Experimental results

VO2 (P21/c, M1 monoclinic, short V-V distance in dimerised chain, for V-V) by measurement -> bond length 2.62 Å